Measured properties

composition & method & Debye temperature [K] \\
\hline
Ag (resistivity) & experiment & 200 \\
H2 (ortho-hydrogen, from heat capacity near T = half theta, calorimetric) & experiment & 105 \\
Pr (limiting value at 0 K; ultrasonic or calorimetric, not stated which) & experiment & 146.5 \\
Ta & experiment & 236 \\
KCl (Fm-3m, rock salt, from room-temperature elastic constants, Hill average, elastic, 297 K) & experiment & 230.1 \\
Na (low-temperature limit, calorimetric) & experiment & 158 \\
Zn (fitted to room-temperature data, calorimetric, 298 K) & experiment & 250 \\
CuGaTe2 & experiment & 183 \\